Q: What refractive index has been measured for SrSO4 (at 589 nm, celestite, greatest principal value)?
A: 1.63.

Q: What refractive index has been measured for Na0.2Ca0.8Al1.8Si2.2O8 (at 589 nm, plagioclase (bytownite), least principal value)?
A: 1.566.

Q: What refractive index has been measured for GaAs (film, sputtered, near-IR)?
A: 3.4.

Task: give the experimental result for PbCO3 (at 589 nm, cerussite, least principal value).
Answer: refractive index 1.803

Q: What refractive index has been measured for C (Fd-3m, at 644 nm, diamond)?
A: 2.41.

Q: What refractive index has been measured for Sb2O3 (at 589 nm, valentinite, greatest principal value)?
A: 2.35.

Q: What refractive index has been measured for Os (polycrystal, at 1240 nm)?
A: 2.09.

Q: What refractive index has been measured for Ca0.86Fe1.14Si2O6 (at 589 nm, clinopyroxene, least principal value)?
A: 1.737.

Task: give the experimental result for Au (film, at 2500 nm, indicative, varies with preparation).
Answer: refractive index 0.82

Task: give the experimental result for Ca2(HPO4)(SO4)(H2O)4 (Cc, at 589 nm, ardealite, least principal value).
Answer: refractive index 1.531

Task: give the experimental result for Na2Mg3Al2Si8O22(OH)2 (C2/m, at 589 nm, glaucophane II, least principal value).
Answer: refractive index 1.594

Q: What refractive index has been measured for Cu2O (film, at 632.8 nm, electrochemically grown oxide about 14 A thick on Cu, in pH 12 KOH; wavelength not reported, assumed)?
A: 2.6.

Q: What refractive index has been measured for BaTiO3 (in the basal plane)?
A: 2.488.

Q: What refractive index has been measured for BaCe(CO3)2F (at 589 nm, huanghoite, natural mineral, mixed rare earths, in the basal plane)?
A: 1.766.

Q: What refractive index has been measured for BaCl2 (Pnma, at 589 nm, orthorhombic C23, least principal value)?
A: 1.73.

Q: What refractive index has been measured for Al4C3 (at 700 nm, thin-film databook value)?
A: 2.75.

Q: What refractive index has been measured for SiO2 (at 589.3 nm, hexagonal, along c, 291 K)?
A: 1.5534.

Task: give the experimental result for CsI (at 10000 nm, 300 K).
Answer: refractive index 1.7392

Task: give the experimental result for InAs (F-43m, zincblende).
Answer: refractive index 3.42

Task: give the experimental result for ZnO (powder, pigment average).
Answer: refractive index 2.01

Q: What refractive index has been measured for Al2SiO5 (at 589 nm, kyanite, least principal value)?
A: 1.711.

Q: What refractive index has been measured for Se (at 4000 nm, hexagonal, in the basal plane)?
A: 2.9.

Task: give the experimental result for CsHo(SO4)2(H2O)4 (P21/c, at 665 nm, middle principal value).
Answer: refractive index 1.544

Q: What refractive index has been measured for K (at 134 nm)?
A: 0.924.

Q: What refractive index has been measured for PbF2 (at 707 nm, 291.65 K)?
A: 1.7545.

Q: What refractive index has been measured for CaS2O3(H2O)6 (at 589 nm, greatest principal value, 298 K)?
A: 1.605.

Task: give the experimental result for C (Fd-3m, at 4000 nm, diamond, type IIa, 298 K).
Answer: refractive index 2.377

Task: give the experimental result for SiO2 (at 1500 nm, quartz, along c).
Answer: refractive index 1.537

Task: give the experimental result for BaTiO3 (tetragonal, point group 4mm, in the basal plane, 303 K).
Answer: refractive index 2.437

Task: give the experimental result for SiO2 (at 589 nm, high quartz, along c, 853 K).
Answer: refractive index 1.5404

Task: give the experimental result for GaP (at 400 nm).
Answer: refractive index 4.15

Task: give the experimental result for CaAl2Si2O8 (anorthite, average index).
Answer: refractive index 1.585